| compound | static permittivity, experimental |
|---|---|
| Ba2NaNb5O15 (orthorhombic, along b, 298 K) | 250 |
| Bi12GeO20 (constant strain (clamped)) | 38 |
| BaTiO3 (along a) | 2920 |
| LiNbO3 (constant stress, along a) | 85 |
| LiNbO3 (from extrapolated A1 soft-mode polariton dispersion, along c, 298 K) | 26 |
| AlN (film, clamped, epitaxial MOCVD film on sapphire, along c) | 9.5 |
| Ba4.2Nd9.2Ti18O54 (ceramic, at 1 MHz, randomly oriented grains) | 87 |
| BaTiO3 (along c) | 180 |
| Ba5NdTi3Ta7O30 (ceramic, tungsten bronze, at 1 MHz, sintered ceramic, 298 K) | 160 |
| InSb (cubic, constant stress) | 17.7 |
| Ca0.65La0.35Ti0.65Al0.35O3 (ceramic, microwave frequency) | 37 |
| BeO (ceramic, 99% beryllia, at 300 MHz) | 6.7 |
| Ca0.7Nd0.3Ti0.7Al0.3O3 (perovskite, microwave frequency) | 43 |
| PbZrO3 | 110 |
| Bi3.25La0.75Ti3O12 (ceramic, at 100 kHz) | 147 |
| Mg2TiO4 (ceramic) | 16 |
| CaF2 (fluorite, at radio frequency) | 6.79 |
| NaCl (Fm-3m, halite, 100 Hz to 10 MHz) | 5.9 |
| Al2O3 (R-3c, sapphire, at 10 GHz) | 10.65 |
| Mg1.8Ni0.2Al4Si5O18 (ceramic, microwave frequency) | 6.1 |
| Dy3Ga5O12 (ceramic, at 14.6 GHz) | 12.15 |
| Pb0.9Bi0.1ZrO3 (ceramic, orthorhombic perovskite, approximate value) | 430 |
| Al2O3 (ceramic, at 1 MHz, 99% Al2O3) | 9.5 |
| Nd2Ti2O7 (ceramic, monoclinic, sintered pellet) | 30 |
| SiO2 (amorphous, 100 Hz to 10 GHz, 298 K) | 3.78 |
| MgO (at 10 GHz, 300 K) | 9 |
| Ba2NaNb5O15 (mm2, eps11, unclamped, along a) | 235 |
| RbH2PO4 (unclamped, along c, 298 K) | 25 |
| KCl (Fm-3m, sylvite, at high radio frequency) | 4.7 |
| AgInTe2 (298 K) | 16.1 |
| (Pb0.85Nd0.10)(Ti0.99Mn0.01)O3 (ceramic, perovskite, poled, constant stress, perpendicular to poling axis, 298 K) | 313 |
| CaCO3 (at 94 GHz, along a, 298 K) | 8.67 |